Values from experiment

Experiments find that Si (n-type, with ZrSi2) has a Schottky barrier for electrons of 0.55 eV. Experiment gives GaAs ((100) face, n-type, no interlayer, with Al) a Schottky barrier for electrons of 0.75 eV. Experiment gives Si (n-type, amorphous alloy contact, as-sputtered, with W70Zr30) a Schottky barrier for electrons of 0.56 eV. Experiment gives SiC (P63mc, 4H, n-type, contact annealed 600 C 10 min in Ar, with Ti) a Schottky barrier for electrons of 1.15 eV.